Values from experiment

Experiment gives Li3PO4 (orthorhombic) a melting point of 1205 °C.
Experiments find that Cu3AsS3 (tennantite) has a melting point of 640 °C.
Experiments find that Pt0.826Rh0.174 has a melting point of 1830 °C.
Experiment gives VO (face-centred cubic) a melting point of 1790 °C.
Experiments find that GaSe (endothermic peak, onset 874 C) has a melting point of 936 °C.
Experiment gives SnTe (Fm-3m, rock-salt) a melting point of 804 °C.
Experiment gives Mo3Si (cubic) a melting point of 2025 °C.
Experiments find that CaSO4 (anhydrite, whiskers) has a melting point of 1450 °C.
Experiments find that RuO4 (brown modification) has a melting point of 27 °C.
Experiments find that Sr4Zr3O10 has a melting point of 2674 °C.
Experiment gives NaMgCl3 (incongruent) a melting point of 465 °C.
Experiments find that TlCoCl3 has a melting point of 430 °C.
Experiments find that TlBr3 has a melting point of 131 °C.
Experiments find that TiSi2 (orthorhombic) has a melting point of 1480 °C.
Experiment gives SiO2 (approximate) a melting point of 1728 °C.
Experiments find that TeBr4 (approximate value) has a melting point of 380 °C.
Experiment gives GeO2 (tetragonal) a melting point of 1086 °C.
Experiment gives Ca4Al2Fe2O10 a melting point of 1415 °C.
Experiment gives N2H4 (P21/m, monoclinic) a melting point of 1.54 °C.
Experiment gives LiF a melting point of 840 °C.
Experiment gives NaAl(SO4)2(H2O)12 a melting point of 62.5 °C.
Experiment gives Cu4NiGe2S7 (monoclinic, incongruent) a melting point of 886 °C.
Experiments find that Pd (freezing point, IPTS-68 scale) has a melting point of 1554 °C.
Experiments find that Na2Mo3O10 (incongruent) has a melting point of 528 °C.
Experiment gives Cs2CO3 a melting point of 792 °C.
Experiments find that Sc2(WO4)3 (Pbcn, orthorhombic, congruent) has a melting point of 1650 °C.
Experiments find that InAs (F-43m, zincblende, under 0.33 atm arsenic vapour) has a melting point of 943 °C.
Experiments find that As (at 3.91 MPa, sublimes at ambient pressure) has a melting point of 816 °C.
Experiment gives Ni2Ge a melting point of 1200 °C.
Experiments find that Fe3O4 (cubic) has a melting point of 1594 °C.
Experiment gives EuO a melting point of 1974 °C.
Experiments find that ZrO2 has a melting point of 2650 °C.